Laboratory data

formula & method & core-level binding energy [eV] \\
\hline
Sb2S5 (3d5/2, for Sb) & experiment & 529.3 \\
Ca2SiO4 (O 1s, non-bridging oxygen, orthosilicate composition, for O) & experiment & 530.4 \\
Sm (5p, unsplit, for Sm) & experiment & 22 \\
BiOI (powder, Bi 4f5/2, Bi3+ component, microplates, for Bi) & experiment & 165 \\
NiAl2O4 (Ni 2p3/2, for Ni) & experiment & 857.2 \\
Be (1s, for Be) & experiment & 111.5 \\
Se (2s, from valence band top, for Se) & experiment & 1652 \\
La2(CO3)3 (3d3/2 main line, relative to vacuum, for La) & experiment & 860.1 \\
Dy2O3 (4p1/2, for Dy) & experiment & 332 \\
GaN (film, (0001) face, Ga 3d, p-type Mg-doped, uncleaned surface, not charge-corrected (C 1s at 284.1 eV), for Ga) & experiment & 18.8 \\
NiO (film, 1s, passive film on Ni, for O) & experiment & 529.8 \\
MoO3 (3d5/2, for Mo) & experiment & 232.8 \\
Fe (3p, for Fe) & experiment & 52 \\
TiO2 (film, 2p, UV-treated film with oxygen vacancies, for Ti) & experiment & 458.94 \\
Ni(OH)2 (β, 2p3/2, for Ni) & experiment & 856.2 \\
(ZnGe)0.94Ga0.12N2 (film, 3d, overlaps N 2p, no charge correction, adventitious C 1s at 285.8 eV, for Zn) & experiment & 11.3 \\
Sn (3d5/2, for Sn) & experiment & 484.48 \\
Nb (2p1/2, for Nb) & experiment & 2462.5 \\
Zr(OH)4 (Zr 3d3/2, for Zr) & experiment & 184.9 \\
ZnO (film, Ga 2p3/2, Ga-N co-doped sol-gel film, for Ga) & experiment & 1117.4 \\
S (2p3/2, for S) & experiment & 164.3 \\
V2O3 (2p3/2, for V) & experiment & 515.8 \\
Ce (4s, multiplet split, for Ce) & experiment & 291 \\
Ag (3d5/2, relative to Fermi level, sputter-cleaned, for Ag) & experiment & 368.25 \\
As20Sb20S60 (amorphous, film, 2p, as-prepared, C 1s at 284.6 eV, for S) & experiment & 161.72 \\
LaFe0.65Co0.35O3 (perovskite, 2p3/2, for Fe, 298 K) & experiment & 709.9 \\
MoSe2 (powder, Mo 3d3/2, nanosheets about 20 nm thick, mixed 2H and 3R, for Mo) & experiment & 232.4 \\
Bi2MoO6 (powder, 1s, lattice oxygen, for O) & experiment & 529.8 \\
Th(SO4)2(H2O)9 (4f7/2, for Th) & experiment & 338.11 \\
Zn (L3 (2p3/2), for Zn) & experiment & 1021 \\
Si (L1 (2s) level, relative to Fermi level, for Si) & experiment & 149 \\
AlF3 (powder, α, Al 2s, referenced to Au 4f7/2 at 84 eV, for Al) & experiment & 122.3 \\